In the laboratory, Zn0.35Ni0.65O (Fm-3m, film, NaCl structure, PLD film on quartz, UV-VIS/NIR absorption) shows an optical gap of 3.3 eV.
In the laboratory, As (amorphous, compact bulk) shows an optical gap of 1.4 eV.
According to lab measurements, As2Te3 (C2/m, polycrystal, monoclinic, optical absorption, 300 K) has an optical gap of 1.0 eV.
In the laboratory, MoSe2 (monolayer, from photoluminescence, excitonic, photoluminescence) shows an optical gap of 1.55 eV.
According to lab measurements, CuFeS2 (I-42d, chalcopyrite, optical absorption) has an optical gap of 0.53 eV.
In the laboratory, Pr2SnSe5 shows an optical gap of 1.65 eV.
According to lab measurements, BiOCl (powder, from absorption edge wavelength, nanosheets 20-30 nm thick, UV-Vis diffuse reflectance, 298 K) has an optical gap of 3.39 eV.
According to lab measurements, ZnS has an optical gap of 3.88 eV.
According to lab measurements, NiO (approximate value, optical data) has an optical gap of 4.0 eV.
According to lab measurements, TiO2 (I41/amd, film, anatase, indirect, spray-deposited, 300 nm thick, Tauc plot) has an optical gap of 3.46 eV.
According to lab measurements, Cs2AgBi0.5Sb0.5BrI5 (powder, tetragonal double perovskite, indirect; nominal Sb fraction 50%, approximate Br content, optical absorption spectroscopy) has an optical gap of 1.78 eV.
In the laboratory, InN (P63mc, film, 3e+17 carriers per cm³, wurtzite, absorption edge, not corrected for band filling, optical transmission) shows an optical gap of 0.64 eV.
According to lab measurements, BiI3 (R-3, film, R-3 rhombohedral, thermally evaporated, unchanged by annealing up to 150 C, Tauc plot of transmittance) has an optical gap of 1.72 eV.
According to lab measurements, YbB12 (approximate, low-temperature Kondo semiconducting state, optical conductivity) has an optical gap of 0.03 eV.
According to lab measurements, TeI (P-1, powder, α, diffuse reflectance) has an optical gap of 1.0 eV.
In the laboratory, InN (P63mc, film, 3e+18 carriers per cm³, wurtzite, n-type, absorption edge at Fermi wave vector, includes Burstein-Moss shift, spectroscopic ellipsometry, in the basal plane) shows an optical gap of 0.73 eV.